Experiment gives CaMn0.98Nb0.02O3 (polycrystal, lattice part, electronic part subtracted by Wiedemann-Franz law; oxygen content not exactly 3, 1000 K) a thermal conductivity of 2.16 W/(m K). Experiment gives Au (near room temperature) a thermal conductivity of 317 W/(m K). Experiment gives Cu2Te (polycrystal, total, spark plasma sintered, heavily p-type from probable Cu vacancies, 300 K) a thermal conductivity of 4 W/(m K). Experiments find that SiO2 (α-quartz, along c, 373 K) has a thermal conductivity of 8.79 W/(m K). Experiments find that Zr (1273 K) has a thermal conductivity of 26.4 W/(m K). Experiment gives Si (film, polycrystalline film) a thermal conductivity of 13 W/(m K). Experiments find that Sn (β, 373 K) has a thermal conductivity of 60.7 W/(m K). Experiments find that YCa4O(BO3)3 (along dielectric axis X, along X, 293 K) has a thermal conductivity of 2.6 W/(m K). Experiments find that Ce (polycrystal, 600 K) has a thermal conductivity of 17 W/(m K). Experiment gives Ca5(PO4)3F (along c) a thermal conductivity of 2.1 W/(m K). Experiments find that CaCO3 (polycrystal, calcite, 298 K) has a thermal conductivity of 3.57 W/(m K). Experiment gives SiO2 (amorphous, film, evaporated, 1000 nm thick, 1810 kg/m3, 300 K) a thermal conductivity of 0.69 W/(m K). Experiment gives Cr2AlC (lattice part, 298 K) a thermal conductivity of 14 W/(m K). Experiments find that Yb3Al5O12 (300 K) has a thermal conductivity of 4.67 W/(m K). Experiment gives Sn a thermal conductivity of 61.5 W/(m K). Experiments find that Ge (n-type, 973 K) has a thermal conductivity of 20 W/(m K). Experiments find that Ge (n-type doped, bare substrate, 280 K) has a thermal conductivity of 64.8 W/(m K). Experiments find that Ta2Be17 (hexagonal, 1033 K) has a thermal conductivity of 30.6 W/(m K). Experiments find that Yb0.29Co4Sb12 (polycrystal, n-type, nanograined, melt-spun and spark plasma sintered, 298 K) has a thermal conductivity of 2.5 W/(m K). Experiment gives Be (200 K) a thermal conductivity of 298 W/(m K). Experiments find that ZnSe (F-43m, cubic) has a thermal conductivity of 18 W/(m K). Experiments find that Al2O3 has a thermal conductivity of 38.5 W/(m K). Experiments find that C (graphite, 773 K) has a thermal conductivity of 94.1 W/(m K). Experiment gives Pb (573 K) a thermal conductivity of 31.5 W/(m K). Experiments find that Cu (1273 K) has a thermal conductivity of 326.6 W/(m K). Experiment gives LaMgAl11O19 (P63/mmc, hexagonal, in the basal plane) a thermal conductivity of 4.58 W/(m K). Experiment gives Mg (commercially pure metal, 293 K) a thermal conductivity of 155 W/(m K). Experiments find that BeO (α) has a thermal conductivity of 180 W/(m K). Experiment gives KF (cubic, 300 K) a thermal conductivity of 8.3 W/(m K). Experiments find that (LaS)1.14NbS2 (polycrystal, misfit-layered, lattice part, textured polycrystal, along c, 950 K) has a thermal conductivity of 0.52 W/(m K). Experiments find that Sr0.98La0.02TiO3 (298 K) has a thermal conductivity of 11 W/(m K). Experiment gives LiOH (solid phase) a thermal conductivity of 1.3 W/(m K).